Laboratory data

compound & method & transition pressure [GPa] \\
\hline
Sb (monoclinic Sb II, to bcc Sb III) & experiment & 28 \\
Sb (β (β-Sb type, mP4), to γ phase) & experiment & 28 \\
FeS (P-62c, troilite, to MnP-type structure (Pnma), 298 K) & experiment & 3.5 \\
Hf (omega, to Hf(III), possibly cubic) & experiment & 71 \\
PbTiO3 (P4mm, tetragonal perovskite, approximate; to cubic paraelectric, 298 K) & experiment & 12 \\
USiO4 (I41/amd, zircon, to scheelite type, irreversible, approximate value) & experiment & 15 \\
NH4NO3 (I, to phase II, 416 K) & experiment & 0.1961 \\
TiO2 (P42/mnm, rutile, to high-pressure phase I (considered fluorite structure), shock compression, along [100]) & experiment & 13.7 \\
HBr (molecular solid, molecular to atomic crystal) & experiment & 42 \\
GaAs (Cmcm, to SC16, first appearance on decompression, 673 K) & experiment & 17.4 \\
GaP (298 K) & experiment & 22 \\
KHSO4 (I, to IV, 491.6 K) & experiment & 0.295 \\
PuSe (Fm-3m, NaCl type, to CsCl structure) & experiment & 35 \\
CuI (223 K) & experiment & 1.5259 \\
Ba (I, to Ba II, 298 K) & experiment & 5.5 \\
Si (rhombohedral, to body-centred cubic bc8, reversible, on pressure release) & experiment & 2 \\
CdAl2S4 (I-4, defect chalcopyrite, to disordered NaCl-type structure) & experiment & 14.4 \\
InAs (F-43m, zincblende, to NaCl structure) & experiment & 6.9 \\
Ti (ω, AlB2 type hP3, to γ-Ti, oC4, 298 K) & experiment & 116 \\
Eu (P63/mmc, powder, hcp, to distorted hcp structure) & experiment & 33 \\
MgSiO3 (akimotoite, to bridgmanite, at triple point with majorite, Pt pressure scale, 1990 K) & experiment & 23.8 \\
GaN (P63mc, wurtzite, to high-pressure phase, structure not determined in this study) & experiment & 47 \\
La (α, hP4 La type, to β-La, fcc, 298 K) & experiment & 2.3 \\
Ce (Fm-3m, ccp (cF4-Cu type), isostructural, to collapsed ccp) & experiment & 0.76 \\
YH3 (intermediate, to fcc, on compression, in H2, 298 K) & experiment & 25 \\
I (molecular, to monatomic metal-like structure) & experiment & 21 \\
P (R-3m, A7, to metallic six-coordinate beta-Po (simple cubic) structure) & experiment & 10.2 \\
O2 (O2 V (orthorhombic), to O2 VI (ε, monoclinic)) & experiment & 8 \\
Ba (Ba-III, to Ba-IV, 298 K) & experiment & 12 \\
PrP (Fm-3m, NaCl type, to distorted CsCl type, approximate) & experiment & 26 \\
K2Zn(SO4)2 (452 K) & experiment & 0.1961 \\
Ga (Ga-III (tI2, In type), to Ga-IV (fcc), 298 K) & experiment & 120 \\